Laboratory data

formula	refractive index (measured)
SiO2 (at 589 nm, quartz, mean refractive index)	1.54
CaF2 (visible spectrum)	1.43